Experimental results

BaS (cubic, printed as specific gravity) by measurement -> density 4.25 g/cm³
NiAs (P63/mmc, niccolite) by measurement -> density 7.784 g/cm³
Bi2Te3 (rhombohedral) by measurement -> density 7.86 g/cm³
Am2O3 (hexagonal, 298 K) by measurement -> density 11.77 g/cm³